Measured properties

- Au (polycrystal, 99.99% purity): Young's modulus (measured) 74.4 GPa
- Fe (polycrystal, cold-rolled textured sheet, in sheet plane, along 45 deg to rolling direction): Young's modulus (measured) 202 GPa
- Al (derived from single-crystal elastic compliances, along [111]): Young's modulus (measured) 76.1 GPa
- BaF2 (Hill average of single-crystal elastic constants, 195 K): Young's modulus (measured) 68.3 GPa
- Mg (polycrystal, hcp): Young's modulus (measured) 44.3 GPa
- KCl (forged single crystal, 298 K): Young's modulus (measured) 24 GPa
- Al: Young's modulus (measured) 68.97 GPa
- MgAl2O4: Young's modulus (measured) 280 GPa
- Zr (hexagonal, 298 K): Young's modulus (measured) 94.5 GPa
- B4C (ceramic, hot pressed, porosity <5%, 296 K): Young's modulus (measured) 445 GPa
- Au: Young's modulus (measured) 76.53 GPa
- W (Im-3m, bcc, wire): Young's modulus (measured) 400 GPa
- Cr (Im-3m, polycrystal, bcc): Young's modulus (measured) 279 GPa
- Fe (Armco iron): Young's modulus (measured) 212 GPa
- SiO2 (quartz): Young's modulus (measured) 107 GPa
- Cu (polycrystal, oxygen-free high-conductivity, annealed): Young's modulus (measured) 115 GPa